| formula | thermal conductivity [W/(m K)], experimental |
|---|---|
| Si3N4 (ceramic, pressureless sintered, density 3.0 g/cm3, 298 K) | 14.65 |
| AgSbTe2 (polycrystal, lattice part, minimum, arc-melted nanostructured ingot, 623 K) | 0.32 |
| Mo (Im-3m, bcc, 1773 K) | 82 |
| C (monolayer, graphene, exfoliated, supported on SiO2, approximate value, in the basal plane) | 600 |